Experimental results

U (α, sigma21, transverse strain along [100], along [010]) | experimental | Poisson's ratio 0.177
AgBr (Fm-3m, rock salt, Hill average of single-crystal constants, 298 K) | experimental | Poisson's ratio 0.398
Sc | experimental | Poisson's ratio 0.269
Pr (derived from other measured elastic data) | experimental | Poisson's ratio 0.305